Values from experiment

By experiment, one obtains for Hf (P63/mmc, α, A3, heat of sublimation at 298 K, 298 K) a cohesive energy of 148 kcal/mol.
By experiment, one obtains for Ge (enthalpy of atomisation from the standard state at 298 K, 298 K) a cohesive energy of 89 kcal/mol.